compound, source, shear modulus [GPa]
B4C, experimental, 171
"(ZrO2)0.835(Y2O3)0.165 (Fm-3m, fluorite, Hill average from single-crystal constants, 298 K)", experimental, 89.5